Laboratory data

[experimental] MnAl2Si2O6(OH)4 (carpholite, approximate, natural mineral): density = 2.9 g/cm³
[experimental] Te(OH)6 (P21/c, monoclinic): density = 3.1 g/cm³